Laboratory data

| composition | Young's modulus [GPa], experimental |
|---|---|
| C (diamond, manufactured, semiconducting) | 1160 |